Reported measurements

Experiments find that Mn (γ (f.c. tetragonal, c/a < 1), for Mn) has an ordered moment of 2.4 μB.
Experiment gives Mn3Rh0.5Pt0.5 (for Mn, 77 K) an ordered moment of 3.5 μB.